Experiment gives InP (with Ga0.47In0.53As, InP's edge is higher, 300 K) a size of the conduction band offset of 0.2 eV. Experiment gives SrTiO3 (with Si) a size of the conduction band offset of 0 eV. Experiments find that GaAs (with Ga0.51In0.49P, Ga0.51In0.49P's edge is higher) has a size of the conduction band offset of 0.238 eV. Experiment gives La2Hf2O7 (film, with Si, La2Hf2O7's edge is higher) a size of the conduction band offset of 2.1 eV.